{"formula": "Pt (polycrystal, drawn wire)", "source": "experimental", "density [g/cm³]": 21}
{"formula": "Cu2Cl(OH)3 (atacamite, from specific gravity)", "source": "experimental", "density [g/cm³]": 3.8}
{"formula": "Pb5S2I6 (monoclinic, calculated from measured lattice parameters)", "source": "experimental", "density [g/cm³]": 6.7}
{"formula": "PbTe (Fm-3m, altaite, given as specific gravity, natural mineral)", "source": "experimental", "density [g/cm³]": 8.3}
{"formula": "CsEuGeS4 (orthorhombic, calculated from X-ray cell)", "source": "experimental", "density [g/cm³]": 4.2}
{"formula": "VCl3 (R-3, BiI3 type, 293 K)", "source": "experimental", "density [g/cm³]": 2.8}
{"formula": "Tl2S", "source": "experimental", "density [g/cm³]": 8.5}
{"formula": "Fe3.25Ge (P63/mmc, Mg3Cd type)", "source": "experimental", "density [g/cm³]": 8.1}
{"formula": "Al0.38Dy3(Si0.85Al0.15)S7 (hexagonal, X-ray density)", "source": "experimental", "density [g/cm³]": 5.3}
{"formula": "Cu2S (cubic)", "source": "experimental", "density [g/cm³]": 5.6}
{"formula": "NO3F (solid, 79.95 K)", "source": "experimental", "density [g/cm³]": 2}
{"formula": "Co2SiO4 (Pnma)", "source": "experimental", "density [g/cm³]": 4.6}
{"formula": "FeS2 (Pa-3, pyrite)", "source": "experimental", "density [g/cm³]": 5}
{"formula": "V12P7", "source": "experimental", "density [g/cm³]": 5.6}
{"formula": "ZnSiF6(H2O)6 (298 K)", "source": "experimental", "density [g/cm³]": 2.1}
{"formula": "Pt (293 K)", "source": "experimental", "density [g/cm³]": 21}
{"formula": "PuVO3 (orthorhombic)", "source": "experimental", "density [g/cm³]": 9.4}
{"formula": "(NH4)2CrO4", "source": "experimental", "density [g/cm³]": 1.9}
{"formula": "Tm(OH)3", "source": "experimental", "density [g/cm³]": 6.3}
{"formula": "BaF2 (cubic, 298 K)", "source": "experimental", "density [g/cm³]": 4.8}
{"formula": "La0.3Sr0.7Al0.65Ta0.35O3", "source": "experimental", "density [g/cm³]": 6.7}
{"formula": "BN (F-43m, cubic)", "source": "experimental", "density [g/cm³]": 3.5}
{"formula": "Ba4SiSb2Se11 (orthorhombic, calculated from X-ray cell, 170 K)", "source": "experimental", "density [g/cm³]": 5.3}
{"formula": "Na3H(PO3)4 (P21/c)", "source": "experimental", "density [g/cm³]": 2.6}
{"formula": "K2Zn(NH2)4 (P-1)", "source": "experimental", "density [g/cm³]": 2}
{"formula": "HAl(UO2)4(PO4)4(H2O)16 (sabugalite)", "source": "experimental", "density [g/cm³]": 3.2}
{"formula": "Mo2B5", "source": "experimental", "density [g/cm³]": 7}